Values from experiment

Experiment gives Mn3C (orthorhombic, 298 K) a formation enthalpy of -17 kJ/mol.
Experiments find that AlCl3 (298.15 K) has a formation enthalpy of -704.2 kJ/mol.